In the laboratory, SiC (P63mc, 2.1e+14 carriers per cm³, 6H, p-type, boron-doped, before irradiation, 298 K) shows a hole mobility of 46.5 cm²/(V s).